Values from experiment

Researchers measured CoO (Fm-3m, NaCl structure) and found that its zone-centre TO phonon is 349 cm⁻¹.
When KBr is measured, the zone-centre TO phonon is 110 cm⁻¹.
When Si (film, diamond, heavily boron-doped polycrystalline film, about 250 nm) is measured, the zone-centre TO phonon is 520 cm⁻¹.
Researchers measured CdSe (P63mc, wurtzite, A1) and found that its zone-centre TO phonon is 166 cm⁻¹.